{"formula": "Ti (α)", "source": "experimental", "unit cell": "c = 4.683 Å"}
{"formula": "Ba2ScO3CoAs (powder)", "source": "experimental", "unit cell": "a = 4.17 Å, c = 16.773 Å"}
{"formula": "AlB12 (β)", "source": "experimental", "unit cell": "b = 12.63 Å, c = 10.16 Å"}
{"formula": "CaNH4P3O9 (monoclinic, P21/n setting)", "source": "experimental", "unit cell": "a = 7.446 Å, b = 12.461 Å, c = 10.05 Å"}
{"formula": "Tc4C (fcc carbide, carbon-rich phase limit, about 20 at.% C, arc-melted)", "source": "experimental", "unit cell": "a = 3.986 Å"}
{"formula": "RhGe4 (hexagonal, synthesised at 2.5 GPa)", "source": "experimental", "unit cell": "a = 6.19 Å, c = 7.802 Å"}
{"formula": "ThSe (Fm-3m, rock-salt)", "source": "experimental", "unit cell": "a = 5.863 Å"}
{"formula": "CaAl3(PO4)(SO4)(OH)6 (R-3m, woodhouseite)", "source": "experimental", "unit cell": "a = 6.975 Å, c = 16.3 Å"}
{"formula": "TiN (film, fcc, strained as-deposited 80 nm film, (111) oriented)", "source": "experimental", "unit cell": "a = 4.299 Å"}
{"formula": "MgSiO3 (clinoenstatite)", "source": "experimental", "unit cell": "a = 9.607 Å, b = 8.815 Å, c = 5.169 Å"}
{"formula": "Mo9Ge16 (tP100 chimney-ladder)", "source": "experimental", "unit cell": "a = 5.994 Å, c = 43.995 Å"}
{"formula": "Na7.69Ag0.31Ge4Se10 (monoclinic)", "source": "experimental", "unit cell": "a = 8.101 Å, b = 20.147 Å, c = 14.063 Å"}
{"formula": "YbCu4Al8 (I4/mmm, CeMn4Al8 type)", "source": "experimental", "unit cell": "a = 8.71 Å, c = 5.11 Å"}
{"formula": "SrCO3 (aragonite type, 299 K)", "source": "experimental", "unit cell": "a = 8.414 Å, b = 6.029 Å, c = 5.107 Å"}
{"formula": "Ba0.9Sr0.1TiO3 (P4mm, powder, tetragonal, nanocrystalline, calcined at 800 C, 298 K)", "source": "experimental", "unit cell": "a = 3.998 Å, c = 4.017 Å"}
{"formula": "AmO2 (cubic)", "source": "experimental", "unit cell": "a = 5.376 Å"}